Measured properties

| formula | optical gap [eV], lab-measured |
|---|---|
| Li2B4O7 (absorption edge) | 7.3 |
| Pb4S3I2 (polycrystal, orthorhombic high-pressure phase, for an indirect transition) | 1.65 |
| Zn0.96Cd0.04O (film, ZnO structure, direct-gap extrapolation, transmittance) | 3.37 |
| CuSCN (film, film grown by SILAR) | 3.72 |
| Zn0.85Cd0.15Se (approximate one-photon absorption edge) | 2.65 |
| C (amorphous, film, ion-bombarded a-C, 52% sp3, Tauc extrapolation) | 0.5 |
| C (amorphous, film, diamond-like carbon, laser-ablated from graphite, 248 nm, 1.4e8 W/cm2, 32% sp2) | 1.5 |
| Bi12TiO20 (sillenite, approximate absorption edge) | 2.9 |
| RuAs2 (powder, approximate, diffuse reflectance, 295 K) | 0.8 |
| V2O5 (E parallel to c, extrapolated to 0 K, along c, 0 K) | 2.49 |
| Sb0.4Se0.6 (amorphous, film, Tauc gap, optical absorption, 298 K) | 1.5 |
| CdSe (film, direct, polycrystalline slurry-coated film, Tauc plot from reflectance) | 1.74 |
| SnO2 (film, 8e+20 carriers per cm³, F-doped, PLD film) | 4.3 |
| InAs (polycrystal, approximate, 298 K) | 0.35 |
| NiPSe3 | 1.2 |
| LiSrAlF6 (optical absorption edge) | 10.4 |